Reported measurements

BiFeO3 (film, monoclinic MB, pseudocubic cell, strained epitaxial film on (110) SrTiO3) was studied experimentally, and its unit cell equals a = 3.97 Å, b = 3.97 Å, c = 3.92 Å. NiCr2O4 (Fd-3m, spinel) was studied experimentally, and its unit cell equals a = 8.3 Å. As measured, MnS2 (Pa-3, hauerite) is found to have a unit cell of a = 6.1 Å. CuGaSe2 (I-42d, chalcopyrite) was studied experimentally, and its unit cell equals a = 5.6 Å, c = 11.09 Å. Na2CeO3 (β, hexagonal cell, symmetry listed as hexagonal (monoclinic)) was studied experimentally, and its unit cell equals a = 3.45 Å, c = 16.49 Å. Mg1.0933Fe1.86Nb0.0467O4 (Fd-3m, ceramic, spinel, slowly cooled from 1200 C) was studied experimentally, and its unit cell equals a = 8.38 Å. As measured, PrN (Fm-3m, NaCl type, 298 K) is found to have a unit cell of a = 5.16 Å. As measured, SnS (B29) is found to have a unit cell of a = 4.33 Å, b = 11.19 Å, c = 3.98 Å. Bi2SrNaNb3O12 (I4/mmm, Aurivillius n=3) was studied experimentally, and its unit cell equals a = 3.9 Å, c = 32.93 Å. SnO2 (tetragonal) was studied experimentally, and its unit cell equals a = 4.74 Å, c = 3.19 Å. Zn3In2S6 was studied experimentally, and its unit cell equals a = 3.85 Å, c = 18.7 Å. As measured, PuO2 (Fm-3m, fluorite) is found to have a unit cell of a = 5.4 Å.